Reported measurements

According to lab measurements, Be3Al2Si6O18 (beryl, emerald) has a density of 2.69 g/cm³.

According to lab measurements, H2 (P63/mmc, hcp, 4 K) has a density of 0.088 g/cm³.

In the laboratory, Na (initial density of shock-test samples) shows a density of 0.97 g/cm³.

According to lab measurements, Rb2SeO4 has a density of 3.9 g/cm³.

In the laboratory, Ca(Yb0.5Nb0.5)O3 (perovskite-type) shows a density of 5.708 g/cm³.

In the laboratory, Mg6Fe2CO3(OH)16(H2O)4 (P63/mmc, sjogrenite) shows a density of 2.11 g/cm³.

According to lab measurements, AlSb (677 K) has a density of 4.236 g/cm³.

According to lab measurements, FeSb2S4 (berthierite) has a density of 4.6 g/cm³.

In the laboratory, GaSb (F-43m, zincblende) shows a density of 5.62 g/cm³.

According to lab measurements, NH4Fe3(SO4)2(OH)6 (ammoniojarosite) has a density of 2.94 g/cm³.

In the laboratory, CsBr (295 K) shows a density of 4.4353 g/cm³.

In the laboratory, Al2O3 (R-3c, polycrystal, α, commercial continuous fibre) shows a density of 3.95 g/cm³.

According to lab measurements, Sn2SBr2 (hexagonal) has a density of 4.88 g/cm³.

According to lab measurements, Eu (bcc) has a density of 5.17 g/cm³.

According to lab measurements, Si (Fd-3m, diamond, solid at melting point, 1683 K) has a density of 2.3 g/cm³.

According to lab measurements, N2 (solid, solid state) has a density of 1.04 g/cm³.